Measured properties

- In0.53Ga0.47As (p-type, air-exposed surface): Schottky barrier for holes (measured) 0.55 eV